Pr0.5Sr0.5MnO3 (low-temperature insulating phase) by measurement -> magnetic order antiferromagnetic
ZnCr2O4 (spinel, helical, moments in (001) plane, tetragonally distorted below transition) by measurement -> magnetic order antiferromagnetic
BiFeO3 (R3c, rhombohedrally distorted perovskite, G-type with long-period spiral, weak ferromagnetism from canting) by measurement -> magnetic order antiferromagnetic
YbFeO3 (Pnma, orthorhombically distorted perovskite, Fe spins, slightly canted with weak ferromagnetic moment) by measurement -> magnetic order antiferromagnetic
PrKMnMoO6 (P222, powder, orthorhombic double perovskite) by measurement -> magnetic order ferromagnetic
Fe0.7Mn0.3PO4 (Pnma, η (heterosite)) by measurement -> magnetic order antiferromagnetic
YbPdCu4 (F-43m, AuBe5 type) by measurement -> magnetic order antiferromagnetic
DyNiO3 (perovskite) by measurement -> magnetic order antiferromagnetic
Fe0.75Ti0.25OF (P42/mnm, rutile) by measurement -> magnetic order antiferromagnetic
La0.67Ca0.33Mn0.50Cr0.50O3 (5 K) by measurement -> magnetic order ferromagnetic
Cr0.11Ti0.89O2 (film, anatase, as-grown insulating epitaxial film, at room temperature) by measurement -> magnetic order ferromagnetic
La0.5Ca0.5MnO3 (polycrystal, charge-ordered, micrometre grains, minor ferromagnetic fraction) by measurement -> magnetic order antiferromagnetic
NiS (below the first-order transition) by measurement -> magnetic order antiferromagnetic
Eu3O4 (Pnma, CaFe2O4 type) by measurement -> magnetic order antiferromagnetic
Yb2Mn2O7 (cubic pyrochlore) by measurement -> magnetic order ferromagnetic
Cu3La2(NO3)12(H2O)24 by measurement -> magnetic order antiferromagnetic
FeCl2 (hexagonal magnetic-ion lattice) by measurement -> magnetic order antiferromagnetic
YbNiO3 (orthorhombic) by measurement -> magnetic order antiferromagnetic
La0.7Ba0.2Na0.1MnO3 (rhombohedral) by measurement -> magnetic order ferromagnetic
GdMnO3 (orthorhombic perovskite, A-type) by measurement -> magnetic order antiferromagnetic
Rh2MnAl (Fm-3m, L2_1 Heusler) by measurement -> magnetic order antiferromagnetic
KMn0.8Co0.2F3 by measurement -> magnetic order antiferromagnetic
MnFeP0.5As0.4Si0.1 (P-62m, polycrystal, Fe2P type) by measurement -> magnetic order ferromagnetic
Fe3Co72P16B6Al3 (amorphous) by measurement -> magnetic order ferromagnetic